Experimental results

composition, source, hyperfine field [kOe]
"GdFeO3 (orthoferrite, extrapolated to 0 K, for Fe)", experimental, 551
"Fe2Hf (Fd-3m, C15, 181Ta probe on Hf site, for Ta, 298 K)", experimental, 130